Measured properties

formula	Curie-Weiss temperature (experimental) [K]
MnF2	-82
YbMn0.25Cr0.75O3 (orthorhombic)	-83
BaCo2(AsO4)2 (R-3, Curie-Weiss fit above 150 K, in the basal plane)	35
UBe13 (Curie-Weiss fit above about 120 K)	-53
CuK2(SO4)2(H2O)6 (Curie-Weiss fit below 1 K)	0.052
HoCoO3 (powder, fit below 350 K)	-4
(V0.5Ti0.5)5S6 (Curie-Weiss fit with temperature-independent term)	20
FeCl3	-11.5
NaFeF4 (amorphous, vapour-deposited)	-290
CuSO4	-67
CuClLaNb2O7 (powder)	-9.6
PbCrO3 (Pm-3m)	-240